Values from experiment

formula	formation enthalpy (experimental) [kcal/mol]
Fe3O4 (magnetite, 291 K)	-267
FeS (iron-rich pyrrhotite, α, 298 K)	-24